Experimental results

Task: give the experimental result for NiF2 (P42/mnm, rutile).
Answer: unit cell a = 4.65 Å, c = 3.08 Å